Experimental results

Experiments find that NaCl (approximate, from extrinsic region slope, for Na) has a vacancy migration energy of 74 kJ/mol.
Experiments find that Fe0.53Al0.47 (B2) has a vacancy migration energy of 169 kJ/mol.
Experiment gives MgO (Fm-3m, rock salt, donor-doped (Sc, Al or Fe), for Mg) a vacancy migration energy of 220 kJ/mol.